dialuminum trisulfide (Al₂S₃)
Band-gap energy: 4.1 eV

SrLiAl₃N₄
Band-gap energy: 4.7 eV